Laboratory data

According to lab measurements, GaN (along c, 300 K) has a linear thermal expansion coefficient of 3.17 10⁻⁶/K. In the laboratory, Cu (Fm-3m, fcc, 298 to 573 K) shows a linear thermal expansion coefficient of 17.7 10⁻⁶/K. According to lab measurements, As (R-3m, α (grey), in the basal plane, 293 to 473 K) has a linear thermal expansion coefficient of 0 10⁻⁶/K. According to lab measurements, Al2O3 has a linear thermal expansion coefficient of 9.01 10⁻⁶/K.